NaNO3 (293 K) by measurement -> static permittivity 5.2
Al2O3 (ceramic, 99.5% Al2O3, at 1 MHz, 298 K) by measurement -> static permittivity 9.7
Bi12GeO20 (298 K) by measurement -> static permittivity 40
CaLi0.3333Nb0.6667O3 (ceramic, microwave frequency, oxygen-deficient (O3-delta)) by measurement -> static permittivity 30
SiO2 (amorphous, at 6 GHz, rectangular cavity, 298 K) by measurement -> static permittivity 3.71
H2O (P63/mmc, ice Ih, at 3000 Hz, 272 K) by measurement -> static permittivity 79
BaNd2Ti4O12 (ceramic, tungsten bronze type, microwave, nominal composition BaO-Nd2O3-4TiO2) by measurement -> static permittivity 84
NaAlSiO4 (nepheline, natural mineral) by measurement -> static permittivity 6.82
SiO2 (amorphous, film, deposited from TEOS) by measurement -> static permittivity 4
Sr3ZnTa2O9 (ceramic, perovskite, microwave frequency) by measurement -> static permittivity 28
Ba3Zr0.15Ni0.0375Zn0.9125Ta1.900O9 (ceramic, perovskite, at microwave frequency) by measurement -> static permittivity 30.7
SiO2 (quartz, AT-cut, along AT-cut plate normal) by measurement -> static permittivity 4.54